Measured properties

RbTiOPO4 (at 633 nm, r23) was studied experimentally, and its Pockels coefficient equals 15 pm/V.
Ba2NaNb5O15 (at 632.8 nm, r13, at 90 MHz) was studied experimentally, and its Pockels coefficient equals 6.2 pm/V.
As measured, ZnTe (r41, unclamped (low frequency), 298 K) is found to have a Pockels coefficient of 3.9 pm/V.
As measured, CdS (P63mc, at 630 nm, wurtzite, r13, clamped) is found to have a Pockels coefficient of -1.1 pm/V.
As measured, KH2PO4 (at 633 nm, r63, unclamped) is found to have a Pockels coefficient of -10.6 pm/V.
As measured, BaTiO3 (effective rc) is found to have a Pockels coefficient of 55 pm/V.
LiTaO3 (at 633 nm, r13, high frequency (clamped)) was studied experimentally, and its Pockels coefficient equals 7 pm/V.
As measured, SiO2 (quartz, r41, unclamped (constant stress)) is found to have a Pockels coefficient of 0.2 pm/V.
As measured, Ba2NaNb5O15 (at 633 nm, orthorhombic, r33, low frequency (unclamped)) is found to have a Pockels coefficient of 48 pm/V.
LiTaO3 (at 633 nm, r42, unclamped (low frequency)) was studied experimentally, and its Pockels coefficient equals 22 pm/V.
LiNbO3 (at 632.8 nm, 3m, r22, unclamped, congruent Li/Nb=0.972) was studied experimentally, and its Pockels coefficient equals 6.6 pm/V.
As measured, LiNbO3 (at 3390 nm, trigonal, r51, clamped) is found to have a Pockels coefficient of 23 pm/V.
As measured, GaPO4 (at 632.8 nm, low-temperature form, point group 32, r11, unclamped, right-handed crystal, IEEE 176-1987 sign, 298 K) is found to have a Pockels coefficient of -0.95 pm/V.
As measured, LiTaO3 (at 633 nm, r13, 1 MHz to 1 THz) is found to have a Pockels coefficient of 8 pm/V.
BaTiO3 (r33, unclamped) was studied experimentally, and its Pockels coefficient equals 80 pm/V.
As measured, Gd2(MoO4)3 (orthorhombic, r13, unclamped) is found to have a Pockels coefficient of 2.15 pm/V.
LiNbO3 (r33) was studied experimentally, and its Pockels coefficient equals 32 pm/V.
As measured, LiNbO3 (at 633 nm, r13, clamped and unclamped equal, absolute value, congruent, doped 2 mol% ZrO2) is found to have a Pockels coefficient of 6.4 pm/V.
LiNbO3 (R3c, at 633 nm, r42, clamped) was studied experimentally, and its Pockels coefficient equals 28 pm/V.
As measured, LiTaO3 (trigonal (3m), r22, high frequency) is found to have a Pockels coefficient of 1 pm/V.
As measured, LiNbO3 (at 633 nm, trigonal, r22, unclamped) is found to have a Pockels coefficient of 6.8 pm/V.
CdS (P63mc, at 1150 nm, wurtzite, effective rc, unclamped) was studied experimentally, and its Pockels coefficient equals 6.2 pm/V.
As measured, Pb0.88La0.12(Zr0.4Ti0.6)0.97O3 (ceramic, effective linear coefficient r_c, poled) is found to have a Pockels coefficient of 120 pm/V.
AgGaS2 (tetragonal, r41, unclamped) was studied experimentally, and its Pockels coefficient equals 4 pm/V.
LiTaO3 (at 633 nm, trigonal (3m), r33, unclamped) was studied experimentally, and its Pockels coefficient equals 30 pm/V.
LiNbO3 (r22) was studied experimentally, and its Pockels coefficient equals 7 pm/V.
As measured, LiNbO3 (r13 = r23) is found to have a Pockels coefficient of 8.6 pm/V.
As measured, KH2PO4 (r63, unclamped, 298 K) is found to have a Pockels coefficient of -10.5 pm/V.
LiNbO3 (R3c, r51, unclamped, congruent composition) was studied experimentally, and its Pockels coefficient equals 32.6 pm/V.
GaAs (at 1500 nm, r41, unclamped, 298 K) was studied experimentally, and its Pockels coefficient equals -1.36 pm/V.
CdTe (at 3390 nm, V-doped) was studied experimentally, and its Pockels coefficient equals 6.8 pm/V.
KH2PO4 (KDP, r41) was studied experimentally, and its Pockels coefficient equals 8.6 pm/V.